| compound | standard entropy [J/(mol K)], experimental |
|---|---|
| CdF2 (Fm-3m, C1 (fluorite), 298.15 K) | 83.68 |
| Co2P (298 K) | 77.4 |
| NaCN (298 K) | 115.6 |
| B2O3 (α (hexagonal)) | 53.97 |
| Cu (298.15 K) | 33.15 |
| PbO (298 K) | 66.3 |
| Cu0.4Tl4.6Te3 (298 K) | 449 |
| MgTe (hexagonal, 298 K) | 74.5 |
| Al2O3 (R-3c, corundum, internally consistent dataset, optimised value, 298 K) | 50.82 |
| PbO (Pca21, massicot, orthorhombic, 298 K) | 67.4 |
| S (298 K) | 31.88 |
| PbO (red, 298 K) | 65.3 |
| BiI3 (R-3, trigonal, D0_5 type, 298.15 K) | 224.7 |
| CaSiO3 (298 K) | 82.4 |
| Al2SiO5 (kyanite, 298.15 K) | 83.2 |
| MgF2 (P42/mnm, sellaite, 298 K) | 57.26 |
| HgO (red, 298.15 K) | 70.25 |
| K2Cr2O7 (P-1, α, 298.15 K) | 291.2 |
| CaTiO3 (P21/m, perovskite, monoclinic cell, 298 K) | 93.7 |
| SiO2 (amorphous, glass, 298 K) | 46.8 |
| BeCl2(H2O)4 (298 K) | 243.1 |
| Al2O3 (298 K) | 50.6 |
| Ag2S (α, orthorhombic, 298.15 K) | 144.01 |
| AlPO4 (hexagonal, 298.15 K) | 91 |